{"formula": "ThGe1.6 (distorted α-ThSi2 type)", "source": "measured", "density [g/cm³]": 9.34}
{"formula": "In2S3 (P-3m1, γ, layered, stabilised with Sb)", "source": "measured", "density [g/cm³]": 4.8}
{"formula": "KGa(PO3)4 (monoclinic)", "source": "measured", "density [g/cm³]": 2.55}
{"formula": "Cs2Hg3I8 (Cm)", "source": "measured", "density [g/cm³]": 5.14}
{"formula": "NbBr5 (Pbam, orthorhombic, calculated from X-ray cell)", "source": "measured", "density [g/cm³]": 4.44}
{"formula": "FeTa2O6 (P42/mnm, tapiolite, calculated from cell for ideal composition)", "source": "measured", "density [g/cm³]": 8.13}
{"formula": "KAlSi3O8 (orthoclase, specific gravity of natural mineral)", "source": "measured", "density [g/cm³]": 2.56}
{"formula": "La1.6667Yb0.3333Zr2O7 (Fd-3m, pyrochlore, theoretical density from XRD lattice parameter)", "source": "measured", "density [g/cm³]": 6.233}
{"formula": "AgCl", "source": "measured", "density [g/cm³]": 5.53}
{"formula": "Fe (polycrystal, Armco iron, 80 um grains)", "source": "measured", "density [g/cm³]": 7.85}
{"formula": "PdBe12", "source": "measured", "density [g/cm³]": 3.169}
{"formula": "IrO2", "source": "measured", "density [g/cm³]": 11.7}
{"formula": "Pd80Si20 (amorphous, 298 K)", "source": "measured", "density [g/cm³]": 10.3}
{"formula": "MgHAsO4(H2O)7 (rösslerite, monoclinic)", "source": "measured", "density [g/cm³]": 1.943}
{"formula": "Am (Fm-3m, ccp)", "source": "measured", "density [g/cm³]": 13.78}
{"formula": "PuF3 (hexagonal, 293 K)", "source": "measured", "density [g/cm³]": 9.32}
{"formula": "Pu (δ', body-centred tetragonal, 723 K)", "source": "measured", "density [g/cm³]": 16.01}
{"formula": "Mg2(UO2)(CO3)3(H2O)18 (P21/c, bayleyite)", "source": "measured", "density [g/cm³]": 2.05}
{"formula": "Cs4Ge4S10(H2O)3 (monoclinic, calculated from X-ray cell)", "source": "measured", "density [g/cm³]": 3.078}
{"formula": "Pb4FeSb6S14 (P21/c, jamesonite, calculated from X-ray cell)", "source": "measured", "density [g/cm³]": 5.76}
{"formula": "Sr (initial density of shock samples)", "source": "measured", "density [g/cm³]": 2.628}
{"formula": "S (native sulfur, orthorhombic, specific gravity)", "source": "measured", "density [g/cm³]": 2.1}
{"formula": "Th(OH)3(NO3)(H2O)2 (precipitated phase, composition by chemical analysis)", "source": "measured", "density [g/cm³]": 3.45}
{"formula": "Al2Si4O10(OH)2 (pyrophyllite)", "source": "measured", "density [g/cm³]": 2.65}